formula	formation enthalpy (experimental) [kJ/mol]
Ag2O	-30.9
Ca3WO6 (298 K)	-2930.5
Be(NO3)2(H2O)4	-1936
In2Se3 (hexagonal)	-318
FeSi (298 K)	-80.3
U3Sb4 (298.15 K)	-451.9
BeS (cubic)	-235
Na2SiO3(H2O)9 (Ibca, orthorhombic, 298 K)	-4194
NbC0.7 (298 K)	-116.7
BaCeO3 (298.15 K)	-1686.5
Cr2O3 (eskolaite, 298 K)	-1130
Na4V2O7 (298 K)	-2926.3
ZrO2 (monoclinic)	-1101
HPO3 (relative to white phosphorus, 298.15 K)	-948.5
Sc2O3	-1910.6
ZnS (P63mc, wurtzite, 298 K)	-191.8